Values from experiment

GaAs (at 619.9 nm, calculated from measured dielectric function) by measurement -> reflectance 34.9 %